Reported measurements

In the laboratory, ZnO (P63mc, wurtzite, 298 K) shows a formation enthalpy of -348 kJ/mol. In the laboratory, Mg2SiO4 (forsterite, 298.15 K) shows a formation enthalpy of -2171.8 kJ/mol. According to lab measurements, KHCO3 (monoclinic) has a formation enthalpy of -966 kJ/mol. According to lab measurements, NaCl (standard enthalpy) has a formation enthalpy of -411.2 kJ/mol. In the laboratory, Rb2CO3 (298 K) shows a formation enthalpy of -1128 kJ/mol. According to lab measurements, CdTe (298 K) has a formation enthalpy of -103 kJ/mol. In the laboratory, B3O3H3 (boroxin, 298 K) shows a formation enthalpy of -1262 kJ/mol. According to lab measurements, NaCN (298 K) has a formation enthalpy of -87.49 kJ/mol. In the laboratory, Mo5Si3 (tetragonal, 298 K) shows a formation enthalpy of -310 kJ/mol. According to lab measurements, Li2BeF4 has a formation enthalpy of -2255.2 kJ/mol. According to lab measurements, Na2O (Fm-3m, CaF2 type, 298 K) has a formation enthalpy of -421.3 kJ/mol. According to lab measurements, RbCl (298 K) has a formation enthalpy of -430.5 kJ/mol. According to lab measurements, Cu2Sb (γ) has a formation enthalpy of -12.6 kJ/mol. In the laboratory, UB2 (298 K) shows a formation enthalpy of -161.6 kJ/mol. According to lab measurements, NaN3 (298 K) has a formation enthalpy of 21.25 kJ/mol. According to lab measurements, K2Cr2O7 (298 K) has a formation enthalpy of -2033 kJ/mol. According to lab measurements, TiC (film, fcc, 298 K) has a formation enthalpy of -184.38 kJ/mol. In the laboratory, CuSO4(H2O)3 (Cc, bonattite, 298.15 K) shows a formation enthalpy of -1684.3 kJ/mol. In the laboratory, HfO2 (298 K) shows a formation enthalpy of -1100 kJ/mol. In the laboratory, Nb2N (298 K) shows a formation enthalpy of -253.1 kJ/mol. In the laboratory, LiCl (Fm-3m, NaCl type, 298 K) shows a formation enthalpy of -401.7 kJ/mol. According to lab measurements, SrUO4 (α, 298.15 K) has a formation enthalpy of -1990.3 kJ/mol. According to lab measurements, HfC0.59 (298 K) has a formation enthalpy of -172.2 kJ/mol. According to lab measurements, UO2Cl2 (powder, 298.15 K) has a formation enthalpy of -1243.2 kJ/mol. In the laboratory, Ag2S (monoclinic, 298 K) shows a formation enthalpy of -33 kJ/mol. According to lab measurements, CoI2 (298 K) has a formation enthalpy of -87.86 kJ/mol. In the laboratory, BaHPO4 (298 K) shows a formation enthalpy of -1814.6 kJ/mol. In the laboratory, Gd(NO3)3(H2O)6 (hexahydrate) shows a formation enthalpy of -3059.8 kJ/mol. According to lab measurements, Na2WO4 has a formation enthalpy of -1543.9 kJ/mol. In the laboratory, CsCl (alpha, 298.15 K) shows a formation enthalpy of -442.83 kJ/mol. In the laboratory, CuCl2 (298 K) shows a formation enthalpy of -224 kJ/mol. According to lab measurements, Ti2O3 has a formation enthalpy of -1516.5 kJ/mol.